Values from experiment

Tb (P63/mmc, alpha, hcp, 300 K) | lab-measured | shear modulus 23 GPa
Ni (99.7% purity, 273 K) | lab-measured | shear modulus 77 GPa
CsCdBr3 (P63/mmc, G44 = G55, approximate) | lab-measured | shear modulus 4.5 GPa
Sr (Fm-3m, fcc, annealed, 298 K) | lab-measured | shear modulus 6.1 GPa
KMgF3 (Pm-3m, cubic perovskite, Hill average of single-crystal elastic constants, 293 K) | lab-measured | shear modulus 49 GPa
Mg2SiO4 (Pnma, forsterite, 298 K) | lab-measured | shear modulus 80 GPa
V (cubic, 298 K) | lab-measured | shear modulus 47 GPa
Mg0.44Fe0.56O (magnesiowustite, isotropic average from single-crystal constants) | lab-measured | shear modulus 75 GPa
Ta (quasi-isotropic, 298 K) | lab-measured | shear modulus 69 GPa
Al2O3 (ceramic, commercial grade AD-995, 298 K) | lab-measured | shear modulus 152 GPa
W (polycrystal, hard-drawn, approximate, 298 K) | lab-measured | shear modulus 150 GPa
Au (fcc) | lab-measured | shear modulus 28 GPa